## MgO (coarse-grained, 298.15 K)
Experimental results
formation enthalpy: -601.7 kJ/mol

## Na2TiO3 (298.15 K)
Experimental results
formation enthalpy: -1551.6 kJ/mol